Values from experiment

[experimental] MnTe (P63/mmc, NiAs type): unit cell = a = 4.12 Å, c = 6.69 Å
[experimental] Cu6WSnS8 (kiddcreekite, cubic): unit cell = a = 10.818 Å